| composition | pressure derivative of the bulk modulus, measured |
|---|---|
| NaCl (298 K) | 5.1 |
| CaO (298 K) | 4.2 |
| Ca(OH)2 | 5.2 |
| Fe3Al2Si3O12 (Ia-3d, powder, almandine, isothermal) | 3 |
| Ge | 4.71 |
| Ag (adiabatic) | 6.09 |
| K (isothermal, 298 K) | 2.99 |
| Bi2S3 | 6.4 |
| InSe | 8.6 |
| U | 6.2 |
| MgSiO3 (high-pressure clinoenstatite, uncertainty 3.0, 300 K) | 5.3 |
| GdLiF4 (I41/a) | 5.01 |
| CsI (Pm-3m, B2 (CsCl type), isothermal, 298 K) | 5.93 |
| NiO | 3.9 |
| InAs (4-coordinated) | 6.8 |
| AlN (6-coordinate, high-pressure phase) | 4.7 |